Measured properties

In the laboratory, Al (approximate value) shows a transverse speed of sound of 3 km/s.
According to lab measurements, TiO2 (P42/mnm, rutile, polarised along [010], along a) has a transverse speed of sound of 6.762 km/s.
According to lab measurements, Al2O3 has a transverse speed of sound of 6.4 km/s.
In the laboratory, LiIO3 (α, hexagonal, along c, 293 K) shows a transverse speed of sound of 1.99 km/s.
According to lab measurements, Y3Fe5O12 (garnet, along [100], 298 K) has a transverse speed of sound of 3.843 km/s.
According to lab measurements, NaBrO3 (along [100], 298 K) has a transverse speed of sound of 2.13 km/s.
In the laboratory, PbS (galena, along [100], 298 K) shows a transverse speed of sound of 1.82 km/s.
In the laboratory, Mg1.86Fe0.14SiO4 (olivine, displacement along [100], along [001]) shows a transverse speed of sound of 4.874 km/s.
In the laboratory, W (isotropic average) shows a transverse speed of sound of 2.86 km/s.
In the laboratory, RbCl (Fm-3m, rock salt, Hill average of single-crystal elastic constants, 300 K) shows a transverse speed of sound of 1.653 km/s.
In the laboratory, FeS2 (pyrite, isotropic polycrystalline average) shows a transverse speed of sound of 5.18 km/s.
According to lab measurements, GeO2 (rutile, 298 K) has a transverse speed of sound of 4.9 km/s.
According to lab measurements, FeCO3 (siderite, isotropic polycrystal average) has a transverse speed of sound of 3.59 km/s.
According to lab measurements, Cd (hcp) has a transverse speed of sound of 1.676 km/s.
In the laboratory, Mg0.85Fe0.15SiO3 (orthopyroxene, displacement along [001], along [110]) shows a transverse speed of sound of 4.893 km/s.
In the laboratory, KI (Fm-3m, rock salt, Hill average of single-crystal constants, 298 K) shows a transverse speed of sound of 1.387 km/s.
In the laboratory, InSb (polarised along [1-10], along [110], 298 K) shows a transverse speed of sound of 1.63 km/s.
In the laboratory, Na0.44Ca0.56Al1.56Si2.44O8 (plagioclase, displacement along [-101], along [101]) shows a transverse speed of sound of 3.67 km/s.
In the laboratory, MgO (Fm-3m, periclase, isotropic average from single crystal, 298 K) shows a transverse speed of sound of 6.041 km/s.
According to lab measurements, Mg1.8Fe0.2SiO4 (olivine, isotropic average, from elastic constants, 1500 K) has a transverse speed of sound of 4.38 km/s.
In the laboratory, YBa2Cu3O7 (ceramic, polarised in plane; sinter-forged, along c, 298 K) shows a transverse speed of sound of 2.66 km/s.
According to lab measurements, Fe1.89Mg0.87Ca0.24Al2Si3O12 (Ia-3d, garnet, displacement [001], along [110]) has a transverse speed of sound of 4.82 km/s.
According to lab measurements, Y3Ga5O12 (garnet, along [100], 298 K) has a transverse speed of sound of 4.06 km/s.
In the laboratory, MnF2 (P42/mnm, rutile, isotropic Hill average from single-crystal elastic constants, 298 K) shows a transverse speed of sound of 2.804 km/s.